Reported measurements

According to lab measurements, Si (formation enthalpy of monatomic gas) has a cohesive energy of 454 kJ/mol. According to lab measurements, Ce (heat of atomisation) has a cohesive energy of 423 kJ/mol. According to lab measurements, Ag (heat of sublimation) has a cohesive energy of 285 kJ/mol. According to lab measurements, Li (sublimation enthalpy to gaseous atoms) has a cohesive energy of 161 kJ/mol. In the laboratory, Fe (298 K) shows a cohesive energy of 416.3 kJ/mol. In the laboratory, K (heat of atomization) shows a cohesive energy of 89.2 kJ/mol. According to lab measurements, H3PO4 (enthalpy of atomisation at 298.15 K, 298.15 K) has a cohesive energy of 3243.3 kJ/mol. According to lab measurements, Cs (standard atomisation enthalpy at 298 K, 298.15 K) has a cohesive energy of 78.78 kJ/mol. According to lab measurements, Yb (standard enthalpy of atomisation) has a cohesive energy of 152.1 kJ/mol. In the laboratory, Rh (atomisation enthalpy at 298 K, 298 K) shows a cohesive energy of 556.9 kJ/mol. In the laboratory, AlF3 (enthalpy of atomisation at 298.15 K, 298 K) shows a cohesive energy of 2067.5 kJ/mol. According to lab measurements, Ir (atomisation enthalpy at 298 K, 298 K) has a cohesive energy of 665.3 kJ/mol. According to lab measurements, MgH2 (enthalpy of atomisation at 298 K, 298 K) has a cohesive energy of 658.3 kJ/mol. According to lab measurements, Co (standard enthalpy of atomization, not 0 K) has a cohesive energy of 425 kJ/mol. In the laboratory, Au (fcc, atomisation enthalpy at 298 K, 298 K) shows a cohesive energy of 354.4 kJ/mol. According to lab measurements, Ti (enthalpy of atomization from standard state, 298 K) has a cohesive energy of 471 kJ/mol.